Experiment gives Bi0.6Pb0.4Fe0.6Ti0.4O3 (ceramic, saturation polarisation, at 30 Hz) a spontaneous polarisation of 22.5 μC/cm². Experiments find that NH4V(SO4)2(H2O)12 (114 K) has a spontaneous polarisation of 1 μC/cm². Experiment gives KH2PO4 (ferroelectric phase) a spontaneous polarisation of 4.8 μC/cm². Experiments find that BaTiO3 (tetragonal, along c, 298 K) has a spontaneous polarisation of 26 μC/cm². Experiments find that FeVO4 (P-1, polycrystal, maximum, polycrystalline sample, spin-spiral induced) has a spontaneous polarisation of 0.001 μC/cm². Experiment gives LiNbO3 (remnant polarization) a spontaneous polarisation of 71 μC/cm². Experiments find that NH4HSO4 (approximate maximum, just above lower Curie point at -119 C, along c) has a spontaneous polarisation of 0.8 μC/cm². Experiments find that RbTiOAsO4 has a spontaneous polarisation of 40 μC/cm². Experiment gives Eu2(MoO4)3 (orthorhombic, along c, 298 K) a spontaneous polarisation of 0.14 μC/cm². Experiments find that KH2PO4 (maximum value) has a spontaneous polarisation of 5 μC/cm². Experiment gives Na3MoO3F3 (ceramic, sample of insufficiently high density, 298 K) a spontaneous polarisation of 0.02 μC/cm². Experiments find that YMnO3 has a spontaneous polarisation of 6 μC/cm². Experiment gives BaZnF4 (along a) a spontaneous polarisation of 9.7 μC/cm². Experiment gives LiNbO3 (along c) a spontaneous polarisation of 72 μC/cm². Experiment gives Pb5Ge2SiO11 (remanent, grown by glass remelting, along c, 298 K) a spontaneous polarisation of 1.51 μC/cm². Experiment gives BaTiO3 (perovskite, room-temperature or maximum value) a spontaneous polarisation of 26 μC/cm².